Measured properties

Experiments find that Cu3GdS3 (monoclinic, conductivity) has a band gap of 1.62 eV.